ZrNi₂Sn is a metal, with no band gap. What is the band gap of Ni₃Sn₄? It has none, as it is a metal.